Reported measurements

[experimental] Tl3SnSe4 (incongruent): melting point = 360 °C
[experimental] Ti: melting point = 1674 °C
[experimental] Bi2Sr2CaCu2O8: melting point = 900 °C
[experimental] Ba2NaNb5O15 (tungsten bronze, approximate value, congruent): melting point = 1450 °C
[experimental] Ru (cph): melting point = 2334 °C
[experimental] TiAl (incongruent): melting point = 1460 °C
[experimental] H2S2: melting point = -89.6 °C
[experimental] TiBe2 (incongruent): melting point = 1350 °C
[experimental] Cu (polycrystal, high-conductivity commercial copper, liquidus): melting point = 1083 °C
[experimental] La2O3: melting point = 2280 °C
[experimental] Tl4GeS4: melting point = 415 °C
[experimental] BeAl2O4 (alexandrite (chrysoberyl), Cr-doped): melting point = 1870 °C
[experimental] VF3: melting point = 1406 °C
[experimental] Cs2O (CdCl2 type, rhombohedral, in N2 atmosphere): melting point = 490 °C
[experimental] Ti2Be17 (congruent): melting point = 1632 °C
[experimental] I2: melting point = 113.6 °C